{"formula": "Ni (-S12/S11, from single-crystal elastic constants, along [100], 298 K)", "source": "lab-measured", "Poisson's ratio": 0.36}
{"formula": "Al (polycrystal, commercial purity, annealed)", "source": "lab-measured", "Poisson's ratio": 0.31}
{"formula": "Pd64Fe16P20 (amorphous, 298 K)", "source": "lab-measured", "Poisson's ratio": 0.4}
{"formula": "Co (fcc, transverse strain along cube axis; derived from single-crystal elastic constants, along [100])", "source": "lab-measured", "Poisson's ratio": 0.4}
{"formula": "Au (Fm-3m, fcc, annealed, 298 K)", "source": "lab-measured", "Poisson's ratio": 0.42}
{"formula": "KCl0.923Br0.077 (Fm-3m, rock salt, Hill average of single-crystal elastic constants, 298 K)", "source": "lab-measured", "Poisson's ratio": 0.28}
{"formula": "Fe (polycrystal, rod, 291 K)", "source": "lab-measured", "Poisson's ratio": 0.28}
{"formula": "Cu", "source": "lab-measured", "Poisson's ratio": 0.36}
{"formula": "Cu (polycrystal, fcc, annealed bar)", "source": "lab-measured", "Poisson's ratio": 0.35}
{"formula": "Ti0.506Al0.494 (γ, 298 to 1208 K)", "source": "lab-measured", "Poisson's ratio": 0.23}
{"formula": "Fe (α, 293 K)", "source": "lab-measured", "Poisson's ratio": 0.28}
{"formula": "Al2O3 (R-3c, sapphire, 300 K)", "source": "lab-measured", "Poisson's ratio": 0.23}
{"formula": "MnO (isotropic, derived from measured elastic moduli, 300 K)", "source": "lab-measured", "Poisson's ratio": 0.3}
{"formula": "Fe (fully annealed bulk, 300 K)", "source": "lab-measured", "Poisson's ratio": 0.29}
{"formula": "Al2O3 (R-3c, sapphire)", "source": "lab-measured", "Poisson's ratio": 0.23}
{"formula": "Co (P63/mmc, ε, hcp)", "source": "lab-measured", "Poisson's ratio": 0.32}
{"formula": "Nb", "source": "lab-measured", "Poisson's ratio": 0.4}
{"formula": "Cu (annealed, 373 K)", "source": "lab-measured", "Poisson's ratio": 0.35}
{"formula": "Ar (solid, 60 K)", "source": "lab-measured", "Poisson's ratio": 0.27}
{"formula": "AlN (ceramic, hot-pressed, fully dense, 298 K)", "source": "lab-measured", "Poisson's ratio": 0.25}
{"formula": "SiC (ceramic, α, pressureless-sintered dense commercial ceramic)", "source": "lab-measured", "Poisson's ratio": 0.18}
{"formula": "BN (hexagonal)", "source": "lab-measured", "Poisson's ratio": 0.23}
{"formula": "SrCl2 (Fm-3m)", "source": "lab-measured", "Poisson's ratio": 0.29}
{"formula": "Al (polycrystal, Hill average of single-crystal elastic constants, 373.2 K)", "source": "lab-measured", "Poisson's ratio": 0.36}